As measured, Mn3Al10 is found to have a unit cell of a = 7.543 Å, c = 7.898 Å. PbPr3Nb6Cl15O6 (powder, cubic) was studied experimentally, and its unit cell equals a = 14.147 Å. V8C7 (P4332, ordered cubic superstructure, basic B1 subcell, half the true superstructure constant; at order-disorder transition, 1413 K) was studied experimentally, and its unit cell equals a = 4.202 Å. AlSi2O5(OH) (pyrophyllite-1Tc, triclinic, C-1 cell) was studied experimentally, and its unit cell equals a = 5.16 Å, b = 8.966 Å, c = 9.347 Å.